Experimental results

Task: give the experimental result for Tl2Ba2Ca0.95Y0.05Cu1.96Co0.04O8 (ceramic, Tl-2212, nominal cations).
Answer: superconducting temperature 103 K